formula, source, density [g/cm³]
"CoSn1.5Te1.5 (trigonal, calculated from X-ray cell)", measured, 7.5
Yb2(SeO4)3(H2O)8, measured, 3.3
"SiC (β, CVD pyrolytic)", measured, 3.2
"KCuCl3 (P21/c, monoclinic)", measured, 2.86
"Cu2MnAl (bcc, 298 K)", measured, 6.55
Cr2S3 (292 K), measured, 3.77
"Ag3Sb (dyscrasite, calculated from measured cell)", measured, 9.75
NaNO2 (298 K), measured, 2.157
"NH4H2PO4 (tetragonal, point group -42m)", measured, 1.798
"K2Cu(SO4)2(H2O)6 (P21/c, cyanochroite, synthetic)", measured, 2.224
LiAlSi2O6 (spodumene (kunzite)), measured, 3.18
Gd(OH)3, measured, 5.56
"SrSO4 (Pnma, orthorhombic)", measured, 3.91
WC (pore-free), measured, 15.7
"Ti1.083S2 (P-3m1, 1T, X-ray density)", measured, 3.33
ErB66 (theoretical density), measured, 2.73
"MnB (Pnma, FeB type, directly measured, not X-ray)", measured, 6.45
PbBr2 (298 K), measured, 6.69
"Mg3N2 (Ia-3, D5_3)", measured, 2.712
"Mg3Si2O5(OH)4 (orthochrysotile 2Orcl, calculated from X-ray cell)", measured, 2.62
Rb (293 K), measured, 1.532
"CaMg3(CO3)4 (R32, huntite, X-ray density from cell)", measured, 2.875
"Sb (R-3m, specific gravity of mineral)", measured, 6.7
SiC (4H), measured, 3.16
ErSi2, measured, 7.31
"Tb2S3 (cubic, 298 K)", measured, 6.35
"Yb5S7 (C2/m, monoclinic)", measured, 6.92
"CaAl2SiO4(OH)4 (I41/a, chantalite, X-ray density from cell)", measured, 2.97
Ca3N2, measured, 2.62
ReF7, measured, 4.3
"NH4NO3 (β, orthorhombic, 293 K)", measured, 1.725
"Cu2GeS3 (β, cubic, experimental)", measured, 4.36